Laboratory data

composition, source, hyperfine field [T]
"FeOOH (Pnma, goethite (α), for Fe, 300 K)", experimental, 36.7
"Fe (Im-3m, bcc, nanocrystalline bcc Fe grains in annealed amorphous Fe-Zr-B(-Cu) ribbon, for Fe)", experimental, 32.95
"Fe (119Sn probe in Fe host, for Sn, 100 K)", experimental, 8.1
"Fe0.99Au0.01 (dilute Au impurity in Fe, for Au)", experimental, 128
"Y3Fe5O12 (Ia-3d, garnet, tetrahedral d site, 0.50 T applied field, for Fe, along [111], 298 K)", experimental, 39.4
"Fe2O3 (maghemite (γ), B (octahedral) site, for Fe, 300 K)", experimental, 50
"Fe0.917Ga0.083 (disordered bcc, average, lower-field of two sites, for Fe)", experimental, 30.2
"BaFe11MnO19 (hexaferrite, 2a site, for Fe, 80 K)", experimental, 51.8
"TmFe4B (2d+2c sites, 3 B neighbours, for Fe, 300 K)", experimental, 14.5
"NaFe4Sb12 (filled skutterudite, for Fe)", experimental, 1.64
"BaFeO3 (Pm-3m, cubic perovskite, for Fe, 4 K)", experimental, 29.1
"Fe (Im-3m, α, substitutional site, implanted 57Fe probe, for Fe, 30 K)", experimental, 33.8